Gd3Sc2Ga3O12 (Ia-3d, garnet) by measurement -> Young's modulus 205 GPa